compound, source, density [g/cm³]
K2Al2Si2O8, experimental, 2.6
"KIO4 (tetragonal, 298 K)", experimental, 3.62
AlTiCrMo (bcc), experimental, 6
"Co3(AsO4)2(H2O)8 (C2/m, erythrite, specific gravity of mineral)", experimental, 3
Pb (listed as specific gravity), experimental, 11.3
PrSi, experimental, 5.837
"La3Ga5SiO14 (P321, Ca3Ga2Ge4O14 type, calculated from X-ray cell)", experimental, 5.7384
"Pb2(UO2)(AsO4)2 (P-1, hallimondite, measured specific gravity)", experimental, 6.39